Researchers measured Pd5As2 (polycrystal) and found that its unit cell is a = 7.32 Å.
Researchers measured YBa2Cu3O6.19 (tetragonal, annealed in vacuum) and found that its unit cell is a = 3.86 Å, c = 11.8 Å.
Researchers measured Fe2Sc (P63/mmc, MgZn2 type, low-temperature phase) and found that its unit cell is c = 8.15 Å.
Researchers measured Th0.36Y0.18WO4 (cubic) and found that its unit cell is a = 7.12 Å.
When EuC2 is measured, the unit cell is a = 4.12 Å, c = 6.76 Å.
When UCu5 (F-43m, C15b) is measured, the unit cell is a = 7.03 Å.
Researchers measured Nb31O77F (monoclinic) and found that its unit cell is a = 37.54 Å, b = 3.83 Å, c = 21.18 Å.
When Si (crystalline) is measured, the unit cell is a = 5.43 Å.
Researchers measured MgFe2O4 (Fd-3m, ceramic, spinel, quenched from 1570 K) and found that its unit cell is a = 8.4 Å.
Researchers measured Cs2SiF6 (J1_1 (K2PtCl6 type)) and found that its unit cell is a = 8.89 Å.
Researchers measured DyVAl8 (hexagonal) and found that its unit cell is a = 10.86 Å, c = 17.71 Å.
Researchers measured LaSb (Fm-3m, NaCl type, 298 K) and found that its unit cell is a = 6.5 Å.